Reported measurements

- Y2.7Yb0.3Ga5O12 (Ia-3d, garnet, 10 at% Yb-doped): heat capacity (experimental) 358 J/(mol K)
- Cu2O (mean over 32-212 F, 273 to 373 K): heat capacity (experimental) 67 J/(mol K)
- Y (298 K): heat capacity (experimental) 25 J/(mol K)
- V2O5 (298 K): heat capacity (experimental) 130 J/(mol K)